Reported measurements

According to lab measurements, Zn0.9Mn0.1O (film, PLD film on r-sapphire) has a saturation moment per atom of 0.00375 μB.
In the laboratory, Mn0.965Co1.035Ge (Pnma, polycrystal, TiNiSi type, at 7 T, 5 K) shows a saturation moment per atom of 1.22 μB.
In the laboratory, Y2Fe14B (tetragonal R2Fe14B, 77 K) shows a saturation moment per atom of 1.79 μB.
In the laboratory, Mn4N (ε, 77 K) shows a saturation moment per atom of 0.228 μB.
In the laboratory, ErOs2 shows a saturation moment per atom of 1.77 μB.
According to lab measurements, Ho6Mn23 (crystalline compound, 4.2 K) has a saturation moment per atom of 1.72 μB.
According to lab measurements, Na2Fe2F7 (spontaneous moment, extrapolated to 0 K) has a saturation moment per atom of 0.0682 μB.
In the laboratory, UGe2 (orthorhombic, along a) shows a saturation moment per atom of 0.467 μB.
In the laboratory, ErCo0.15Al1.85 (Fd-3m, C15) shows a saturation moment per atom of 2.8 μB.
In the laboratory, CeSi1.80 (I41/amd, α-ThSi2 type, approximate, per Ce atom) shows a saturation moment per atom of 0.11 μB.
According to lab measurements, Ni0.802Cu0.198 (average moment per Ni atom) has a saturation moment per atom of 0.39 μB.
In the laboratory, Fe (bcc, low temperature, from saturation magnetisation) shows a saturation moment per atom of 2.22 μB.